Laboratory data

formula, source, diffusion coefficient [cm²/s]
"Fe (volume self-diffusion at 0.9 of melting point, for Fe, 1627 K)", experimental, 3.8e-10
"Bi2Ga4O9 (Pbam, powder, 18O tracer, mean crystal radius 197 nm, for O, 1073 K)", experimental, 1.6e-16
"LaMnO3 (for O, 1073 K)", experimental, 8e-15
"CuI (for Ag, 753 K)", experimental, 2.38e-05
"SiC (effective, slow branch, for B, 2573 K)", experimental, 3e-11
"Pu (polycrystal, δ, for Au, 713 K)", experimental, 2.37e-10
"WO3 (film, chemical diffusion coefficient, thermally evaporated film in aqueous HCl, for H)", experimental, 2e-08
"Al (for Cu, 673 K)", experimental, 2e-11
"Ge (for Sb, 1123 K)", experimental, 8e-11
"Be (for Au, in the basal plane, 1053 K)", experimental, 6.5e-11
"Ag (chemical diffusion, 4.81 at.% Cd alloy, for Cd, 1173 K)", experimental, 6.25e-09
"Fe0.1Ni0.9 (self-diffusion (tracer) coefficient in homogeneous alloy, for Ni, 1473 K)", experimental, 1.6e-10
"GaAs (diffused through SiO2 film, for Te, 1373 K)", experimental, 2e-12
"KBr (from Mg metal film, annealed in vacuum, for Mg, 883 K)", experimental, 3.5e-10
"LiCoO2 (R-3m, α-NaFeO2 type, for Li, 298 K)", experimental, 5e-09
"Fe (for C, 1273 K)", experimental, 2.7e-07
"Si (some tabulated values extrapolated from lower temperatures, for K, 1473 K)", experimental, 2.8e-06
"MgO (ceramic, lattice diffusion, doped 2.65 cation% Fe, pO2 1e-3 Pa, for Mg, 1623 K)", experimental, 9.6e-13
"Zr (α, for Ni, 1074 K)", experimental, 9e-07
"Cu0.603Ag0.129Au0.268 (fcc, ternary interdiffusion, main coefficient, Au as solvent, for Cu, 998 K)", experimental, 2.3e-10
"CoO (chemical diffusion coefficient, Cr-doped x=1.04e-3, in air, for Co, 1273 K)", experimental, 1.05e-06
"Ag2S (interdiffusion, about 5 mol% concentration difference, for Cu, 443 K)", experimental, 4e-07
"NaAl11O17 (beta-alumina, approximate value, for Na, in the basal plane, 573 K)", experimental, 1e-05
"Nb (for Nb, 1354 K)", experimental, 3.84e-16